{"formula": "Al0.3Ga0.7As (film, delta-doped, 5 s anneals, for Si, 873 to 1273 K)", "source": "experimental", "activation energy of diffusion [eV]": 1.3}
{"formula": "Li4Zn(SO4)3 (non-cubic high-temperature phase, for Zn)", "source": "experimental", "activation energy of diffusion [eV]": 0.28}